[lab-measured] SrTiO3 (cubic): heat capacity = 98 J/(mol K)
[lab-measured] CdS: heat capacity = 46 J/(mol K)
[lab-measured] Al2O3 (corundum, 298.15 K): heat capacity = 79 J/(mol K)
[lab-measured] Sn (gray tin, 298 K): heat capacity = 25 J/(mol K)